Laboratory data

AgBr (defect interactions neglected in analysis, for Ag) by measurement -> Frenkel pair formation energy 1.2 eV
Cu (after electron irradiation, from stored energy per resistivity recovery, for Cu) by measurement -> Frenkel pair formation energy 5.4 eV
BaF2 (anion Frenkel, for F) by measurement -> Frenkel pair formation energy 1.8 eV
PbF2 (Fm-3m, β, fluorite, 100 ppm Na+ doped, for F) by measurement -> Frenkel pair formation energy 1.03 eV
AgBr (approximate value, for Ag) by measurement -> Frenkel pair formation energy 1.2 eV
CaF2 (anion Frenkel formation enthalpy at constant pressure, for F) by measurement -> Frenkel pair formation energy 2.71 eV
PbF2 (Fm-3m, β, anion Frenkel pair, for F) by measurement -> Frenkel pair formation energy 0.88 eV
AgI (β, for Ag) by measurement -> Frenkel pair formation energy 0.7 eV
CaF2 (anion Frenkel formation enthalpy, for F, 500 to 1000 K) by measurement -> Frenkel pair formation energy 2.71 eV
AgCl (enthalpy term of the Frenkel free enthalpy, for Ag) by measurement -> Frenkel pair formation energy 1.44 eV
AgCl (Fm-3m, rock salt, for Ag) by measurement -> Frenkel pair formation energy 1.45 eV
CaF2 by measurement -> Frenkel pair formation energy 2.8 eV
MnF2 (for F) by measurement -> Frenkel pair formation energy 1.44 eV
CaF2 (for F) by measurement -> Frenkel pair formation energy 2.78 eV
AgBr (analysed with Debye-Hückel interactions, for Ag) by measurement -> Frenkel pair formation energy 1.13 eV
UO2 (derived from excess heat capacity, for O) by measurement -> Frenkel pair formation energy 3.3 eV
BaF2 (Fm-3m, fluorite, for F) by measurement -> Frenkel pair formation energy 2.2 eV
BaF2 (for F) by measurement -> Frenkel pair formation energy 1.8 eV
UO2 (tabulated as formation free energy, for O) by measurement -> Frenkel pair formation energy 3 eV
AgCl (rock salt, approximate value, for Ag) by measurement -> Frenkel pair formation energy 1.35 eV